{"formula": "Zn4Si2O7(OH)2(H2O) (at 589 nm, hemimorphite)", "source": "experimental", "refractive index": 1.619}
{"formula": "Ti (at 488 nm)", "source": "experimental", "refractive index": 2.36}